Reported measurements

| compound | zone-centre TO phonon [meV], experimental |
|---|---|
| NaBr (300 K) | 16.8 |
| AlSb (p-type, 300 K) | 39.5 |
| AlAs (F-43m, zincblende) | 44.8 |
| Ga0.7In0.3As (film, GaAs-like mode, 300 K) | 32.7 |